Experimental results

As measured, Al (with 0.5% Fe, 0.4% Cu) is found to have a Young's modulus of 70.5 GPa.
ZrN (Fm-3m, NaCl type) was studied experimentally, and its Young's modulus equals 397 GPa.